Reported measurements

Task: give the experimental result for Sb (rhombohedral).
Answer: standard entropy 10.88 cal/(mol K)

Task: give the experimental result for NaO2 (298 K).
Answer: standard entropy 27.7 cal/(mol K)

Task: give the experimental result for Au(OH)3 (precipitated, 298.15 K).
Answer: standard entropy 45.3 cal/(mol K)

Q: What standard entropy has been measured for P (form listed as P, not P4)?
A: 5.45 cal/(mol K).

Task: give the experimental result for Nb (298 K).
Answer: standard entropy 8.6 cal/(mol K)

Task: give the experimental result for V (Im-3m, bcc, 298 K).
Answer: standard entropy 7.05 cal/(mol K)

Task: give the experimental result for Zn (third-law, heat capacities fitted to a universal curve, 298 K).
Answer: standard entropy 9.8 cal/(mol K)

Q: What standard entropy has been measured for MnF2 (298 K)?
A: 22 cal/(mol K).